Measurements on SiC (maximum, for Al) yield a solid solubility of 1e+21 per cm³. Measurements on GaAs (approximate solubility limit, for Cd) yield a solid solubility of 2e+19 per cm³.